Experimental results

| formula | unit cell, experimental |
|---|---|
| W5Si3 (tetragonal, T1) | a = 9.605 Å, c = 4.964 Å |
| Zr5Si3 (P63/mcm, Mn5Si3 type) | a = 7.885 Å, c = 5.558 Å |